Measured properties

[measured] ZnS (at 5000 nm): refractive index = 2.2469
[measured] MgSiO3 (Pbca, at 589 nm, enstatite (orthorhombic), middle principal value): refractive index = 1.649
[measured] LiIO3 (at 454.5 nm, in the basal plane, 298 K): refractive index = 1.9184
[measured] LiTaO3 (at 589 nm, in the basal plane): refractive index = 2.22
[measured] CaTiSiO5 (at 589 nm, titanite, natural gem, Madagascar, greatest principal value): refractive index = 2.07
[measured] NaAlSi3O8 (P-1, at 589 nm, albite, natural, Ab 96.4 mol%, greatest principal value): refractive index = 1.5392
[measured] Al(UO2)2(PO4)2(OH)(H2O)8 (C2/c, at 589 nm, threadgoldite, middle principal value): refractive index = 1.583
[measured] Bi12TiO20 (at 632.8 nm): refractive index = 2.55
[measured] Ni6Fe2(CO3)(OH)16(H2O)4 (at 589 nm, reevesite, Wolf Creek sample, in the basal plane): refractive index = 1.735
[measured] TeO2 (along c): refractive index = 2.41
[measured] Na3AlF6 (at 589 nm, cryolite, single value listed): refractive index = 1.34
[measured] PbTlAs5S9 (Pbca, at 589 nm, hutchinsonite, least principal value): refractive index = 3.078